Task: give the experimental result for GaP.
Answer: bulk modulus 89.3 GPa